composition, source, Young's modulus [GPa]
"VC (ceramic, self-bonded sintered compact, 298 K)", experimental, 434